Measured properties

Experiment gives SiC (P63mc, 4H, longitudinal) an electron mass of 0.29 m_e.